Laboratory data

When CsCl is measured, the Schottky defect formation energy is 171 kJ/mol. Researchers measured NaCl (rocksalt) and found that its Schottky defect formation energy is 222 kJ/mol. Researchers measured KBr (Fm-3m, sodium chloride structure) and found that its Schottky defect formation energy is 225 kJ/mol.